Measured properties

Researchers measured MgAl2O4 (ceramic, spinel, not fully dense, bulk density 3.27 g/cm3, 568.2 K) and found that its thermal conductivity is 0.105 W/(cm K).